{"formula": "Fe0.919Pt0.081 (0 K)", "source": "measured", "saturation moment per atom [μB]": 2.36}
{"formula": "Mn2Sn0.875Ge0.125O4 (spinel, 0 K)", "source": "measured", "saturation moment per atom [μB]": 0.0571}
{"formula": "Fe2B (absolute saturation, 0 K)", "source": "measured", "saturation moment per atom [μB]": 1.27}
{"formula": "MnAs (low-temperature saturation value)", "source": "measured", "saturation moment per atom [μB]": 1.7}
{"formula": "Y2Fe17 (R-3m, Th2Zn17 type)", "source": "measured", "saturation moment per atom [μB]": 1.79}
{"formula": "HoCo12B6 (R-3m, at 10 T, 17 K)", "source": "measured", "saturation moment per atom [μB]": 0.194}
{"formula": "Ni2MnIn (Fm-3m, L2_1)", "source": "measured", "saturation moment per atom [μB]": 1.1}
{"formula": "GaV5Se9 (powder, 0 K)", "source": "measured", "saturation moment per atom [μB]": 0.047}
{"formula": "Mn2TiO4 (Fd-3m, inverse spinel, 0 K)", "source": "measured", "saturation moment per atom [μB]": 0.071}
{"formula": "Fe0.93Ru0.07", "source": "measured", "saturation moment per atom [μB]": 2.18}
{"formula": "HoAl (high-field approach to saturation, 4.2 K)", "source": "measured", "saturation moment per atom [μB]": 3.55}
{"formula": "NdRu2Si2 (along c, 4.2 K)", "source": "measured", "saturation moment per atom [μB]": 0.56}
{"formula": "CrO2 (from saturation magnetization extrapolated to 0 K)", "source": "measured", "saturation moment per atom [μB]": 0.67}
{"formula": "Co0.6Zn0.4Fe2O4 (Fd-3m, spinel, 0 K)", "source": "measured", "saturation moment per atom [μB]": 0.861}
{"formula": "DyCo3FeB", "source": "measured", "saturation moment per atom [μB]": 0.9}
{"formula": "Co2CrAl (Fm-3m, polycrystal, L2_1, annealed 1200 K, 24 h)", "source": "measured", "saturation moment per atom [μB]": 0.375}
{"formula": "Sm3Fe24.0Cr5.0 (C2/m, powder, 4.2 K)", "source": "measured", "saturation moment per atom [μB]": 1.12}
{"formula": "NiFe2O4", "source": "measured", "saturation moment per atom [μB]": 0.329}
{"formula": "Er2Co13Fe4 (P63/mmc, Th2Ni17 type, 4.2 K)", "source": "measured", "saturation moment per atom [μB]": 0.7763}
{"formula": "TmAl2 (Fd-3m, C15)", "source": "measured", "saturation moment per atom [μB]": 1.56}
{"formula": "Ni (Fm-3m, fcc, 0 K)", "source": "measured", "saturation moment per atom [μB]": 0.605}
{"formula": "Bi0.7Ba0.3FeO2.85 (ceramic, approximate spontaneous moment, weak ferromagnetism of canted antiferromagnet, 298 K)", "source": "measured", "saturation moment per atom [μB]": 0.012}
{"formula": "Sr1.25La0.5Ba0.25FeMoO6 (Fm-3m, polycrystal, cubic double perovskite, 19.2% Fe/Mo antisite disorder)", "source": "measured", "saturation moment per atom [μB]": 0.21}
{"formula": "MgFe2O4", "source": "measured", "saturation moment per atom [μB]": 0.157}